Measured properties

- Cu1.75Fe0.05S ((FCC)1, metastable, coexisting with other modifications, 298 K): unit cell (experimental) a = 5.556 Å
- YCoGa (TiNiSi type): unit cell (experimental) a = 7.042 Å, b = 4.367 Å, c = 7.078 Å
- Cu26Ge4Fe4S32 (P-43n, germanite): unit cell (experimental) a = 10.586 Å
- RbNdSiS4 (orthorhombic): unit cell (experimental) a = 6.442 Å, b = 6.647 Å, c = 17.068 Å
- Cr0.33Ti0.67OF (P42/mnm, rutile): unit cell (experimental) a = 4.644 Å, c = 3.037 Å
- Sc2CrB6 (298 K): unit cell (experimental) a = 8.791 Å, b = 11.054 Å, c = 3.3 Å
- Sm (R-3m, αSm type (rhombohedral), 297 K): unit cell (experimental) a = 3.629 Å, c = 26.207 Å
- Te4O9 (R-3): unit cell (experimental) a = 9.32 Å, c = 14.486 Å
- Cd(CN)2 (P-43m): unit cell (experimental) a = 6.305 Å
- ZrMo2H1.4: unit cell (experimental) a = 7.698 Å
- Ni3Se4 (Fd-3m, trüstedite): unit cell (experimental) a = 9.94 Å
- NbSe2 (P63/mmc, 2H-NbSe2(t), low-temperature superstructure, Z = 8, 15 K): unit cell (experimental) c = 12.482 Å
- La0.7Ba0.285Ca0.015MnO3 (R-3c, polycrystal, rhombohedral perovskite): unit cell (experimental) a = 5.543 Å, c = 13.522 Å
- Ca0.936Mg0.064CO3 (R-3c, calcite, biogenic magnesian calcite): unit cell (experimental) a = 4.967 Å, c = 16.963 Å
- BaPaO3 (cubic perovskite): unit cell (experimental) a = 4.45 Å
- Fe9V (Im-3m, α, bcc solid solution): unit cell (experimental) a = 2.878 Å
- ErMnO3 (P63cm, hexagonal, LuMnO3 type, cooled from 1100 °C, 298 K): unit cell (experimental) a = 6.115 Å, c = 11.41 Å
- ScSi (TlI type): unit cell (experimental) a = 3.988 Å, b = 9.882 Å, c = 3.659 Å
- GeS (SnS type): unit cell (experimental) a = 10.45 Å
- Rb2ZrF6 (hexagonal): unit cell (experimental) a = 6.16 Å, c = 4.82 Å
- CaLi(PO3)3: unit cell (experimental) a = 6.963 Å, b = 7.381 Å, c = 6.719 Å
- PdSb2 (Pa-3, pyrite): unit cell (experimental) a = 6.439 Å
- TmBO3 (vaterite type, orthorhombic cell, possibly hexagonal): unit cell (experimental) a = 3.748 Å, b = 6.491 Å, c = 8.76 Å
- YNi (orthorhombic): unit cell (experimental) a = 7.156 Å, b = 4.124 Å, c = 5.515 Å